formula	volume thermal expansion coefficient (experimental) [10⁻⁶/K]
K0.835Na0.165AlSi3O8 (microcline, 300 K)	16
Ga (solid at the melting point)	54